According to lab measurements, Bi2Te2.7Se0.3 (film, n-type, nanocrystalline, 27 nm grains, annealed at 150 C, 300 K) has a thermal conductivity of 0.68 W/(m K).
According to lab measurements, U0.8Pu0.2O2 (95% dense, O/M = 2.00, 1773 K) has a thermal conductivity of 2.3 W/(m K).
According to lab measurements, GaN (film, free-standing, high crystal quality, highest reported, 298 K) has a thermal conductivity of 225 W/(m K).
In the laboratory, Y0.055Zr0.945O1.9725 (ceramic, 3% porosity, from diffusivity with assumed heat capacity, 900 K) shows a thermal conductivity of 1.8 W/(m K).
In the laboratory, Pr (polycrystal, 600 K) shows a thermal conductivity of 16 W/(m K).
In the laboratory, UO2 (0% porosity, 373 K) shows a thermal conductivity of 10.5 W/(m K).
In the laboratory, ZnS (CVD) shows a thermal conductivity of 19 W/(m K).
According to lab measurements, Ta4AlC3 (413 MAX phase, 298 K) has a thermal conductivity of 38.4 W/(m K).
According to lab measurements, Sc (hexagonal) has a thermal conductivity of 15.8 W/(m K).
In the laboratory, SiC (ceramic, pressureless sintered) shows a thermal conductivity of 79.1 W/(m K).
In the laboratory, Te (trigonal, along c, 298 K) shows a thermal conductivity of 3.38 W/(m K).
According to lab measurements, H2 (solid, para-hydrogen with 0.5% ortho, 4 K) has a thermal conductivity of 200 W/(m K).
According to lab measurements, In0.914Pb0.086 (approximate, composition converted from wt%, 77 K) has a thermal conductivity of 24 W/(m K).
According to lab measurements, Pb (500 K) has a thermal conductivity of 32.8 W/(m K).
According to lab measurements, Sm2Zr2O7 (973 K) has a thermal conductivity of 1.6 W/(m K).
In the laboratory, Pt (0.05% impurities, 273 K) shows a thermal conductivity of 69.2 W/(m K).
In the laboratory, Ti (polycrystal, commercially pure, ASTM grade 3, 698 K) shows a thermal conductivity of 18.1 W/(m K).
In the laboratory, Cu (0.1% impurities, 273 K) shows a thermal conductivity of 381 W/(m K).
In the laboratory, TiO2 (978 K) shows a thermal conductivity of 3.8 W/(m K).
According to lab measurements, SiC (1273 K) has a thermal conductivity of 23.7 W/(m K).
According to lab measurements, Zr (hcp, 298 K) has a thermal conductivity of 23 W/(m K).
In the laboratory, CaO (zero porosity, 373 K) shows a thermal conductivity of 15.23 W/(m K).
In the laboratory, ZnS (F-43m, zincblende, natural mineral, 273 K) shows a thermal conductivity of 26.4 W/(m K).
In the laboratory, NaCl (cubic, 250 K) shows a thermal conductivity of 8 W/(m K).